Measured properties

Experiment gives KCl (cation vacancy, enthalpy-entropy pair 0.73 eV, 2.7 k, for K) a vacancy migration energy of 0.73 eV.
Experiments find that Pb (for Pb) has a vacancy migration energy of 0.54 eV.
Experiments find that Th (Fm-3m, fcc) has a vacancy migration energy of 2.04 eV.
Experiment gives Ni (Fm-3m, fcc) a vacancy migration energy of 1.32 eV.